Reported measurements

composition, source, defect level below the conduction band [meV]
"Si (D trap, thermal emission activation energy, plastically deformed n-type, for dislocation dangling bond)", experimental, 540
"AlN (film, donor, Si-doped, donor concentration 4.1e18 cm-3, for Si)", experimental, 254